Reported measurements

Measurements on Na1.5Mg2Al5.5Si30.5O72(H2O)18 (ferrierite) yield a unit cell of a = 19.2 Å, b = 14.1 Å, c = 7.5 Å.

By experiment, one obtains for Fe0.55Mn0.365Al0.075C0.01 (Fm-3m, polycrystal, fcc austenite, 298 K) a unit cell of a = 3.644 Å.

By experiment, one obtains for Cs9Xe4O12Cl9 (I-4, body-centred tetragonal) a unit cell of a = 16.56 Å, c = 7.1 Å.

Measurements on Cu2V2O7 (α (blossite)) yield a unit cell of a = 20.676 Å, b = 8.392 Å, c = 6.446 Å.

By experiment, one obtains for Na4Al3Si3O12Cl (P-43n, sodalite) a unit cell of a = 8.91 Å.

Measurements on Zr(HPO4)2(H2O) (α-ZrP, monoclinic layered) yield a unit cell of b = 5.307 Å.

Measurements on FeS2 (Pa-3, pyrite) yield a unit cell of a = 5.418 Å.

By experiment, one obtains for NaMgF3 (perovskite, high-temperature form, above 900 C) a unit cell of a = 3.955 Å.

Measurements on GdAu2Si2 (I4/mmm, powder, ThCr2Si2 type) yield a unit cell of a = 4.244 Å.

Measurements on Tl2SnSe3 (orthorhombic) yield a unit cell of a = 8.051 Å, b = 8.169 Å, c = 21.24 Å.

Measurements on Cu4Ga (P63/mmc, A3) yield a unit cell of a = 2.59 Å, c = 4.23 Å.

By experiment, one obtains for Bi3Ni (orthorhombic) a unit cell of a = 8.875 Å, b = 4.112 Å, c = 11.477 Å.

By experiment, one obtains for TlClO4 (cubic, H0_5 type, 553 K) a unit cell of a = 7.67 Å.

Measurements on DyAs (Fm-3m, NaCl type) yield a unit cell of a = 5.794 Å.

By experiment, one obtains for Sr10(SO4)3(SiO4)3F2 (P63/m, apatite) a unit cell of a = 9.796 Å, c = 7.343 Å.

By experiment, one obtains for NaHg(CN)2Cl(H2O) a unit cell of a = 11.779 Å, b = 6.06 Å, c = 18.38 Å.

Measurements on HgGa2S4 yield a unit cell of a = 5.506 Å, c = 10.299 Å.

Measurements on AgNO3 (orthorhombic) yield a unit cell of a = 7.328 Å, b = 10.118 Å, c = 6.995 Å.

By experiment, one obtains for Ir0.5Rh0.5 (cF4) a unit cell of a = 3.824 Å.

Measurements on ThB76 (cubic) yield a unit cell of a = 23.518 Å.

By experiment, one obtains for TiB2 (film, phase in multiphase electroexplosion-alloyed layer on steel) a unit cell of a = 3.019 Å.

By experiment, one obtains for URu1.2Re0.8Si2 (I4/mmm, ThCr2Si2 type) a unit cell of a = 4.126 Å, c = 9.725 Å.

Measurements on KMn0.9Ni0.1F3 (cubic, 296.5 K) yield a unit cell of a = 4.174 Å.

By experiment, one obtains for ThOTe (P4/nmm, PbFCl type) a unit cell of a = 4.118 Å, c = 7.549 Å.